Experimental results

## SiC (ceramic, β, pressureless-sintered dense commercial ceramic)
Experimental results
heat capacity: 27 J/(mol K)

## Cr (293 K)
Experimental results
heat capacity: 24 J/(mol K)

## NbBe12 (303.15 K)
Experimental results
heat capacity: 222 J/(mol K)

## Li
Experimental results
heat capacity: 25 J/(mol K)

## UN (298 K)
Experimental results
heat capacity: 48 J/(mol K)

## Sc (296.36 K)
Experimental results
heat capacity: 26 J/(mol K)

## Ta (298.15 K)
Experimental results
heat capacity: 25 J/(mol K)

## Cs (293 K)
Experimental results
heat capacity: 31 J/(mol K)

## GdVO3 (298 K)
Experimental results
heat capacity: 98 J/(mol K)

## HgSe (α, 298.15 K)
Experimental results
heat capacity: 55 J/(mol K)

## Se (hexagonal)
Experimental results
heat capacity: 25 J/(mol K)

## Al2O3 (κ, 298 K)
Experimental results
heat capacity: 81 J/(mol K)

## H2O (ice, 273 K)
Experimental results
heat capacity: 38 J/(mol K)

## BaCl2 (mean over 0 to 100 C, 273 to 373 K)
Experimental results
heat capacity: 79 J/(mol K)

## Na (mean over the range, 273 to 373 K)
Experimental results
heat capacity: 28 J/(mol K)

## Cs2CO3 (298 K)
Experimental results
heat capacity: 124 J/(mol K)

## Al6Si2O13 (mullite)
Experimental results
heat capacity: 326 J/(mol K)

## Cu0.66Zn0.34 (brass, 65% Cu-35% Zn, 273 K)
Experimental results
heat capacity: 24 J/(mol K)

## Li (β, 298 K)
Experimental results
heat capacity: 25 J/(mol K)

## HgI2 (P42/nmc, red tetragonal, 298.15 K)
Experimental results
heat capacity: 78 J/(mol K)

## Fe (annealed, mean over range, 293 to 373 K)
Experimental results
heat capacity: 27 J/(mol K)

## Mg (P63/mmc, A3, 298 K)
Experimental results
heat capacity: 25 J/(mol K)

## Ho (293 K)
Experimental results
heat capacity: 27 J/(mol K)

## NaAlSi2O6 (jadeite, 298 K)
Experimental results
heat capacity: 160 J/(mol K)